[experimental] In (initial density of shock samples): density = 7.3 g/cm³
[experimental] NaCl (Fm-3m, halite): density = 2.1 g/cm³
[experimental] Cr23C6: density = 7 g/cm³
[experimental] Fe (298 K): density = 7.9 g/cm³
[experimental] Na7.13Ag0.87Ge4Se10 (monoclinic, X-ray density): density = 4 g/cm³
[experimental] W: density = 19 g/cm³
[experimental] Mn16(AsO2OH)3(Si12O30)(OH)14 (schallerite, calculated from cell): density = 3.5 g/cm³
[experimental] Ce2O2S (hexagonal, 298 K): density = 6 g/cm³
[experimental] Ag2SO4 (orthorhombic, 302.4 K): density = 5.5 g/cm³
[experimental] Na3Mg(CO3)2Cl (northupite, measured specific gravity): density = 2.4 g/cm³
[experimental] Pb2U5O17(H2O)4 (curite): density = 7.4 g/cm³
[experimental] Al2O3 (ceramic, translucent, 0.1% MgO, under 0.5% porosity, 298 K): density = 4 g/cm³
[experimental] TaB (TaB type): density = 14 g/cm³
[experimental] Co (ε (hexagonal)): density = 8.9 g/cm³
[experimental] Fe0.932O (Fm-3m, rock-salt): density = 5.7 g/cm³
[experimental] Rb (Im-3m, bcc): density = 1.6 g/cm³